Laboratory data

[measured] Sc (from fitted correlation, 298 K): thermal conductivity = 15.797 W/(m K)
[measured] LiH (500 K): thermal conductivity = 6.8 W/(m K)
[measured] Fe (1200 K): thermal conductivity = 28 W/(m K)
[measured] CaCO3 (R-3c, calcite, in the basal plane, 83 K): thermal conductivity = 17 W/(m K)
[measured] LiSrAlF6 (P-31c, lightly Cr-doped, along a): thermal conductivity = 3 W/(m K)
[measured] TiO2 (298 K): thermal conductivity = 5 W/(m K)
[measured] Bi2Se3 (2.1e+19 carriers per cm³, tetradymite-type, n-type, in the basal plane, 300 K): thermal conductivity = 3.1 W/(m K)
[measured] Al (building-material table): thermal conductivity = 208 W/(m K)